Measured properties

Experiment gives WC (hexagonal) a linear thermal expansion coefficient of 4.3 10⁻⁶/K.

Experiment gives AgCl a linear thermal expansion coefficient of 33 10⁻⁶/K.

Experiments find that Al2O3 (ceramic, typical structural ceramic, 298 K) has a linear thermal expansion coefficient of 6.8 10⁻⁶/K.

Experiments find that RbI (Fm-3m, NaCl structure, 298 K) has a linear thermal expansion coefficient of 39.7 10⁻⁶/K.

Experiments find that TiO2 (P42/mnm, rutile, mean, within about 25-1000 C) has a linear thermal expansion coefficient of 9.1 10⁻⁶/K.

Experiment gives KBr (Fm-3m, rock-salt, 12 K) a linear thermal expansion coefficient of 0.35 10⁻⁶/K.

Experiment gives BaZrO3 (ceramic, cubic perovskite, ambient or dry air, 323 to 1373 K) a linear thermal expansion coefficient of 7.1 10⁻⁶/K.

Experiment gives YBa2Cu4O8 (polycrystal, no preferred orientation, 293 K) a linear thermal expansion coefficient of 11 10⁻⁶/K.

Experiment gives ZrW2O8 (cubic β, 430 to 950 K) a linear thermal expansion coefficient of -4.9 10⁻⁶/K.

Experiments find that U (orthorhombic, along b, 298 K) has a linear thermal expansion coefficient of -0.3 10⁻⁶/K.

Experiments find that MgAl2O4 (Fd-3m, ceramic, spinel, typical insulator ceramic, 298 to 573 K) has a linear thermal expansion coefficient of 6.6 10⁻⁶/K.

Experiments find that Fe (high-purity, 298 K) has a linear thermal expansion coefficient of 11.76 10⁻⁶/K.

Experiment gives HfO2 (ceramic, technical insulator ceramic) a linear thermal expansion coefficient of 6.5 10⁻⁶/K.

Experiments find that Pt0.9Ir0.1 has a linear thermal expansion coefficient of 8.8 10⁻⁶/K.

Experiment gives Pd (273 to 573 K) a linear thermal expansion coefficient of 12 10⁻⁶/K.

Experiment gives W (293 K) a linear thermal expansion coefficient of 4.36 10⁻⁶/K.

Experiment gives UO2 (ceramic, 298 to 1273 K) a linear thermal expansion coefficient of 10.81 10⁻⁶/K.

Experiments find that AgI (P63mc, wurtzite, along c) has a linear thermal expansion coefficient of -3.97 10⁻⁶/K.

Experiments find that RuO2 (tetragonal, along a, 298 K) has a linear thermal expansion coefficient of 6.8 10⁻⁶/K.

Experiments find that B4C (298 to 2273 K) has a linear thermal expansion coefficient of 6.5 10⁻⁶/K.

Experiment gives SiO2 (quartz, in the basal plane, 298 to 373 K) a linear thermal expansion coefficient of 13.79 10⁻⁶/K.

Experiment gives Co (313 K) a linear thermal expansion coefficient of 12.36 10⁻⁶/K.

Experiment gives ScAlO3 (perovskite, along b, 293 to 973 K) a linear thermal expansion coefficient of 7 10⁻⁶/K.

Experiments find that PbS (cubic, 100 K) has a linear thermal expansion coefficient of 17.55 10⁻⁶/K.

Experiment gives NbC (fcc (γ)) a linear thermal expansion coefficient of 6.6 10⁻⁶/K.

Experiment gives ZrN a linear thermal expansion coefficient of 7.24 10⁻⁶/K.

Experiments find that K (298 K) has a linear thermal expansion coefficient of 83.3 10⁻⁶/K.

Experiment gives Al2O3 (R-3c, ruby, Cr3+-doped laser crystal, along c) a linear thermal expansion coefficient of 7.15 10⁻⁶/K.

Experiments find that RbCl (200 to 300 K) has a linear thermal expansion coefficient of 32.8 10⁻⁶/K.

Experiments find that GaP (423 K) has a linear thermal expansion coefficient of 4.6 10⁻⁶/K.

Experiments find that TeO2 (amorphous, glass, below glass transition) has a linear thermal expansion coefficient of 15.5 10⁻⁶/K.

Experiments find that BiB3O6 (along c, 298 to 573 K) has a linear thermal expansion coefficient of 7.7 10⁻⁶/K.